Table 4. Band-gap energy of some solids
Material	E_g (eV)
KEuGeS₄	1.71
europium telluride	2.0